As measured, NiWO4 (monoclinic, 298 K) is found to have a standard entropy of 118 J/(mol K).